Laboratory data

- Ge (for Ni, 973 to 1148 K): activation energy of diffusion (experimental) 0.91 eV
- Pb (for Pb): activation energy of diffusion (experimental) 1.05 eV
- SiO2 (amorphous, fused silica, diffusion of oxygen gas, for O2): activation energy of diffusion (experimental) 1.17 eV
- Li2SO4 (fcc, for Pb): activation energy of diffusion (experimental) 0.32 eV
- CdTe (Cd-saturated, undoped, for Cd, 783 to 1193 K): activation energy of diffusion (experimental) 2.67 eV
- PbS (with Ag2S added, for Ni, 473 to 773 K): activation energy of diffusion (experimental) 0.957 eV
- Si (self-interstitial contribution to self-diffusion, for Si): activation energy of diffusion (experimental) 4.68 eV
- Ta (for Fe, 1203 to 1513 K): activation energy of diffusion (experimental) 3.1 eV
- Ag (substitutional impurity, for Au): activation energy of diffusion (experimental) 2 eV
- Li (self-diffusion in 7Li, for Li): activation energy of diffusion (experimental) 0.52 eV
- Ta (bcc, dilute limit, lowest of three temperature ranges, for H): activation energy of diffusion (experimental) 0.042 eV
- SiO2 (amorphous, film, high P2O5 vapour pressure, from phosphosilicate glass growth, for P): activation energy of diffusion (experimental) 1.46 eV
- Sn (I41/amd, white tin, for Au, along a): activation energy of diffusion (experimental) 0.77 eV
- Zn (dilute, for Ni, along c, 563 to 663 K): activation energy of diffusion (experimental) 1.34 eV
- Al2O3 (constant oxygen pressure, for O): activation energy of diffusion (experimental) 6.6 eV
- CaO (in the interior, not near surface, for Ca, 1273 to 1673 K): activation energy of diffusion (experimental) 1.47 eV